{"formula": "CdS (hexagonal, along c, 293 K)", "source": "experimental", "longitudinal speed of sound [km/s]": 4.27}
{"formula": "Mn2GeO4 (Pnma, polycrystal, olivine structure, bulk density 4.72 g/cm3)", "source": "experimental", "longitudinal speed of sound [km/s]": 6.1}